Mn3Sn (hexagonal, triangular) by measurement -> magnetic order antiferromagnetic
AgVP2Se6 (powder) by measurement -> magnetic order ferromagnetic
Fe1.1Al0.9 by measurement -> magnetic order ferromagnetic
CeAl3 by measurement -> magnetic order antiferromagnetic